According to lab measurements, HgS (F-43m, sphalerite (B3), for Hg-S) has a bond length of 2.535 Å. In the laboratory, U (orthorhombic, for U-U) shows a bond length of 2.76 Å. In the laboratory, ZnF2 (P42/mnm, rutile, two equal bonds of MX6 octahedron, for Zn-F) shows a bond length of 2.012 Å. According to lab measurements, CeOF (fluorite, metal-anion distance, O and F not distinguished, for Ce-(O,F)) has a bond length of 2.474 Å. In the laboratory, SrMnF5(H2O) (bridging F, long bond, for Mn-F) shows a bond length of 2.108 Å. In the laboratory, AgZn (Pm-3m, CsCl type, for Ag-Zn) shows a bond length of 2.73 Å. According to lab measurements, MoCl3 (metal-metal bonded pair in distorted CrCl3-like layer structure, for Mo-Mo) has a bond length of 2.76 Å. According to lab measurements, Li3Bi (cubic, for Li-Li) has a bond length of 2.91 Å.